Reported measurements

Experiments find that Al2O3 (mean index) has a refractive index of 1.76.
Experiment gives K2Mg(SO4)2(H2O)4 (at 589 nm, leonite, least principal value) a refractive index of 1.479.